Measurements on Zn (for Zn, in the basal plane) yield an activation energy of diffusion of 26 kcal/mol.
By experiment, one obtains for Th (polycrystal, α, for Co) an activation energy of diffusion of 13.2 kcal/mol.
By experiment, one obtains for Ti (Im-3m, polycrystal, β, for Zr, 1193 to 1773 K) an activation energy of diffusion of 35.4 kcal/mol.
Measurements on Pb0.8973Tl0.1027 (polycrystal, for Tl, 479 to 596 K) yield an activation energy of diffusion of 23.83 kcal/mol.
By experiment, one obtains for Se (polycrystal, for Hg, 298 to 373 K) an activation energy of diffusion of 1.2 kcal/mol.
Measurements on Ti (Im-3m, bcc, commercial Ti, purity 99.2%, for Cr, 1253 to 1451 K) yield an activation energy of diffusion of 35.3 kcal/mol.
By experiment, one obtains for Ti (polycrystal, β, higher-energy term of two listed, for Co, 1173 to 1873 K) an activation energy of diffusion of 52.5 kcal/mol.
Measurements on AgI (polycrystal, α, pressed pellets, for I) yield an activation energy of diffusion of 16.2 kcal/mol.